- GaP (acceptor, Ni3+ (d7), for Ni): defect level above the valence band (experimental) 500 meV
- SiC (R3m, 15R, acceptor, h-site, for B, 77 K): defect level above the valence band (experimental) 666 meV
- In0.53Ga0.47As (shallow acceptor, for Cd): defect level above the valence band (experimental) 19 meV
- GaAs (acceptor on Ga site, for Zn): defect level above the valence band (experimental) 30.7 meV
- Si (hole emission from positively charged state, +/0, for divacancy): defect level above the valence band (experimental) 210 meV
- GaAs (acceptor, Ga site, low concentration, for Zn): defect level above the valence band (experimental) 30.7 meV
- GaAs (for Li): defect level above the valence band (experimental) 510 meV
- ZnO (shallow acceptor, ascribed to Li on Zn site, only for growth or diffusion below 700 C, approximate, for Li): defect level above the valence band (experimental) 300 meV
- In0.53Ga0.47As (shallow acceptor, for Si): defect level above the valence band (experimental) 33 meV
- ZnS (acceptor, for Na): defect level above the valence band (experimental) 190 meV
- Hg0.63Cd0.37Te (film, acceptor, absorption peak energy, p-type, LPE, for Hg vacancy, 4.2 K): defect level above the valence band (experimental) 10.6 meV
- CdTe (acceptor on Te site, 1s3/2 ground state, for P): defect level above the valence band (experimental) 68.2 meV
- GaAs (zinc blende, acceptor, Ga site, neutral acceptor hole binding energy, for Mn): defect level above the valence band (experimental) 112.4 meV
- InSb (acceptor, doubly ionized, for Ag): defect level above the valence band (experimental) 50 meV
- ZnSe (film, acceptor, shallow, corrected to unstrained ZnSe, for Na): defect level above the valence band (experimental) 127.9 meV
- ZnO (shallow acceptor state, Li on Zn site, growth or diffusion below 700 C, approximate, for Li): defect level above the valence band (experimental) 300 meV